formula, source, linear thermal expansion coefficient [10⁻⁶/K]
TiC, measured, 8.2
ZrB2 (293 to 1273 K), measured, 5.5
"U (α, 298 K)", measured, 12
TiN, measured, 6
NiAl2O4, measured, 10
"Y2O3 (Ia-3, bixbyite, 200 K)", measured, 6
ZrO2, measured, 7.5
"LiNbO3 (linear term of quadratic fit about 25 C, along a, 298 K)", measured, 15.4